Measured properties

Si (Fd-3m, diamond, 300 K) | measured | band gap 1.1 eV
ZnRh2O4 (Fd-3m, spinel, approximate value) | measured | band gap 2.2 eV
ZrSe2 (film, 10-20 nm thick CVD sheets on sapphire, end member of alloy series) | measured | band gap 1.1 eV
P (monolayer, black phosphorus, scanning tunnelling microscopy) | measured | band gap 2.0 eV
AlN (hexagonal, 0 K) | measured | band gap 6.3 eV
B2O3 (α, hexagonal) | measured | band gap 9.0 eV
SnS (indirect) | measured | band gap 1.0 eV
PbSe (Fm-3m, halite, 300 K) | measured | band gap 0.3 eV
CdTe (direct) | measured | band gap 1.5 eV
SiC (cubic, 298 K) | measured | band gap 2.2 eV
CdSe (series limit of first exciton series, exciton magneto-absorption spectroscopy) | measured | band gap 1.8 eV
Os2Si3 (orthorhombic) | measured | band gap 2.3 eV
GaSb (approximate) | measured | band gap 0.7 eV
HfO2 (film, 33 nm polycrystalline film on Si, mainly monoclinic with some tetragonal and orthorhombic, XPS O 1s energy loss, 298 K) | measured | band gap 5.6 eV
ZnO (bulk value) | measured | band gap 3.3 eV
CdSe (hexagonal, direct, 300 K) | measured | band gap 1.7 eV
SiC (R3m, 15R, indirect, 0 K) | measured | band gap 3.0 eV
InP (F-43m, zincblende, direct, 0 K) | measured | band gap 1.4 eV
ZnO (P63mc, wurtzite, direct, centre of gravity of split valence bands) | measured | band gap 3.4 eV
Fe2O3 (crystalline) | measured | band gap 1.9 eV
S (orthorhombic) | measured | band gap 3.6 eV
InSb (F-43m, zincblende, direct, 4 K) | measured | band gap 0.2 eV
KGaGeSe4 (monoclinic) | measured | band gap 2.3 eV
Bi4Ti3O12 | measured | band gap 3.2 eV
SrLiAl3N4 (P-1) | measured | band gap 4.7 eV
PbS (298 K) | measured | band gap 0.4 eV
GaAs (F-43m, zincblende, 4 K) | measured | band gap 1.5 eV
YTiO3 (Pnma, orthorhombic perovskite, Pbnm) | measured | band gap 1.2 eV
AlSb (thermal gap, extrapolated to 0 K) | measured | band gap 1.6 eV
Mg2Sn (Fm-3m, CaF2 type, indirect, optical) | measured | band gap 0.3 eV
Bi2S3 | measured | band gap 1.3 eV
ZnGeAs2 (chalcopyrite, direct, lowest interband transition A) | measured | band gap 1.1 eV